Q: What Debye temperature has been measured for Li?
A: 342.5 K.

Q: What Debye temperature has been measured for C6Li (from low-temperature T^3 term, calorimetric)?
A: 590 K.

Task: give the experimental result for Cr (effective value at T near half the Debye temperature, calorimetric).
Answer: Debye temperature 430 K

Q: What Debye temperature has been measured for V (Im-3m, A2)?
A: 383 K.

Task: give the experimental result for I (at T about half the Debye temperature, calorimetric).
Answer: Debye temperature 105 K

Task: give the experimental result for Nd (Debye fit near T = 0.3 theta, calorimetric).
Answer: Debye temperature 150 K

Task: give the experimental result for Ba (from low-temperature heat capacity, calorimetric).
Answer: Debye temperature 110 K

Task: give the experimental result for Ni (Fm-3m, fcc, from elastic data, elastic).
Answer: Debye temperature 446 K